composition & method & unit cell \\
\hline
Al2O3 (δ) & experiment & a = 7.94 Å, b = 7.94 Å, c = 23.5 Å \\
Ag2S (argentite, cubic (II), 462 K) & experiment & a = 4.87 Å \\
W (Im-3m, bcc, 298 K) & experiment & a = 3.15 Å \\
Cs0.35V3O7 (P63/m) & experiment & a = 9.88 Å, c = 3.6 Å \\
Sr2InSbO6 (cubic) & experiment & a = 8.09 Å \\
BaFe18O27 (P63/mmc, W, 298 K) & experiment & a = 5.88 Å, c = 32.84 Å \\
Cs0.4Ni0.4V1.6F6 (hexagonal tungsten bronze) & experiment & a = 7.46 Å, c = 7.61 Å \\
Bi2Sr2CaCu2O8 (orthorhombic Bi-2212) & experiment & a = 5.41 Å, b = 5.42 Å \\